Measured properties

[lab-measured] BeTe (F-43m, zincblende, calculated density): density = 5.09 g/cm³
[lab-measured] CrB (288 K): density = 6.1 g/cm³
[lab-measured] Ag3AsS3 (R3c, proustite, X-ray density, 299 K): density = 5.595 g/cm³
[lab-measured] TiC (fcc): density = 4.909 g/cm³
[lab-measured] NH4HS (P4/nmm): density = 1.17 g/cm³
[lab-measured] KFe(SO4)2 (yavapaiite): density = 2.88 g/cm³
[lab-measured] Bi0.8Ho0.2FeO3 (ceramic, X-ray density, nominal composition, minor impurity phases present): density = 8.19 g/cm³
[lab-measured] Mg0.85Fe0.15SiO3 (orthopyroxene): density = 3.335 g/cm³
[lab-measured] Sb2S3 (stibnite, 298 K): density = 4.64 g/cm³
[lab-measured] SnI4(S8)2 (orthorhombic, X-ray density): density = 2.911 g/cm³
[lab-measured] Ca(VO)2(PO4)2(H2O)5 (sincosite, approximate value): density = 2.84 g/cm³
[lab-measured] B (R-3m, β-rhombohedral, X-ray density): density = 2.3 g/cm³